Reported measurements

## Zr (Im-3m, β (bcc), for N)
Measured results
activation energy of diffusion: 128.4 kJ/mol

## Fe (Im-3m, α, approximate value, for N)
Measured results
activation energy of diffusion: 75 kJ/mol

## CaTiSiO5 (titanite, for He)
Measured results
activation energy of diffusion: 186 kJ/mol

## Mo (Im-3m, bcc, for Mo)
Measured results
activation energy of diffusion: 461 kJ/mol

## Ni (for Cu, 1080 to 1613 K)
Measured results
activation energy of diffusion: 255 kJ/mol

## La (polycrystal, γ, for La, 1151 to 1183 K)
Measured results
activation energy of diffusion: 125.2 kJ/mol

## Si (for Si, 1498 to 1673 K)
Measured results
activation energy of diffusion: 460.5 kJ/mol

## MgO (for Al, 1838 to 2173 K)
Measured results
activation energy of diffusion: 318.2 kJ/mol

## Fe (γ, for Fe, 1337 to 1668 K)
Measured results
activation energy of diffusion: 270 kJ/mol

## NaCl (for Mn, 670 to 970 K)
Measured results
activation energy of diffusion: 65 kJ/mol

## Fe0.8478Cr0.1522 (polycrystal, α, ferromagnetic, for Fe, 868 to 950 K)
Measured results
activation energy of diffusion: 226.5 kJ/mol

## Ag (for Co, 973 to 1214 K)
Measured results
activation energy of diffusion: 204.1 kJ/mol